Values from experiment

GaP (300 K) by measurement -> temperature slope of the gap -0.3 meV/K
Bi2Te3 by measurement -> temperature slope of the gap -0.095 meV/K
GaAs by measurement -> temperature slope of the gap -0.43 meV/K
GaAs by measurement -> temperature slope of the gap -0.42 meV/K
WO3 (absorption edge, a-polarized light, range spans several phases, optical absorption, along a, 273 to 973 K) by measurement -> temperature slope of the gap -0.9 meV/K
InAs0.963Bi0.037 (film, optical transmission) by measurement -> temperature slope of the gap -0.22 meV/K
Mg2Sn (Fm-3m, CaF2 type) by measurement -> temperature slope of the gap -0.32 meV/K
ZnTe (F-43m, zincblende, direct gap) by measurement -> temperature slope of the gap -0.52 meV/K
InP (F-43m, zincblende, direct gap, 300 K) by measurement -> temperature slope of the gap -0.29 meV/K
Bi2Se3 (rhombohedral) by measurement -> temperature slope of the gap -0.2 meV/K
CdS by measurement -> temperature slope of the gap -0.52 meV/K
PbTe (Fm-3m, NaCl type, 80 to 300 K) by measurement -> temperature slope of the gap 0.42 meV/K
PbTe (Fm-3m, halite) by measurement -> temperature slope of the gap 0.4 meV/K
CdGeAs2 (I-42d, chalcopyrite, thermal gap, Hall effect, 0 to 300 K) by measurement -> temperature slope of the gap -0.35 meV/K
PbTe by measurement -> temperature slope of the gap 0.45 meV/K
SiC (hexagonal, indirect gap, above 300 K, optical absorption) by measurement -> temperature slope of the gap -0.33 meV/K
HgTe by measurement -> temperature slope of the gap 0.5 meV/K
Cd3P2 (tetragonal) by measurement -> temperature slope of the gap -0.18 meV/K
V2O5 (orthorhombic, optical edge, E parallel c, along c) by measurement -> temperature slope of the gap -0.61 meV/K
Si (from fit to gap versus temperature, 300 K) by measurement -> temperature slope of the gap -0.25 meV/K
Bi2Te3 (R-3m, trigonal) by measurement -> temperature slope of the gap -0.15 meV/K
PbSe (direct gap, 150 to 700 K) by measurement -> temperature slope of the gap 0.44 meV/K
CdSnAs2 (transport, 0 to 300 K) by measurement -> temperature slope of the gap -0.22 meV/K
Si (amorphous, film, hydrogenated a-Si:H, intrinsic) by measurement -> temperature slope of the gap -0.35 meV/K